As measured, Cu2SiS3 (hexagonal (wurtzite), X-ray density from lattice parameters) is found to have a density of 3.9 g/cm³.